Reported measurements

Researchers measured Se (red, electrical and photoconductivity measurements) and found that its band gap is 2.49 eV.
When Hg0.32Cd0.68Se (F-43m, zincblende, 4.2 K) is measured, the band gap is 1.03 eV.
Researchers measured TmSe0.45Te0.55 (4f-5d gap) and found that its band gap is 0.12 eV.
Researchers measured Ru2Si3 (polycrystal, room-temperature modification, thermal gap, from intrinsic resistivity, resistivity vs temperature, 1050 to 1300 K) and found that its band gap is 0.7 eV.
When CsNdNb2O7 (powder) is measured, the band gap is 3.64 eV.
Researchers measured CsHgGdSe3 ((001) face, orthorhombic) and found that its band gap is 2.53 eV.
When Cu3B2O6 is measured, the band gap is 2.81 eV.
When Mg2Sn is measured, the band gap is 0.2 eV.
When CoSbS (Pbca, pararammelsbergite type, thermal gap, from data above 600 K, resistivity vs temperature) is measured, the band gap is 0.5 eV.
Researchers measured Ag0.5Bi0.5WO4 (scheelite type) and found that its band gap is 3.2 eV.
When Y3Sc2Al3O12 (Ia-3d, garnet, 298 K) is measured, the band gap is 6.0 eV.
Researchers measured InP and found that its band gap is 1.42 eV.